Values from experiment

Experiments find that Hf (273 to 373 K) has a thermal conductivity of 21 W/(m K).
Experiment gives NbN0.75 (zero porosity, 293 K) a thermal conductivity of 7.99 W/(m K).
Experiment gives Ba8Ga16Sn30 (clathrate-I, n-type, 298 K) a thermal conductivity of 0.4 W/(m K).
Experiments find that SiC (ceramic, sintered, typical grade, 298 K) has a thermal conductivity of 71 W/(m K).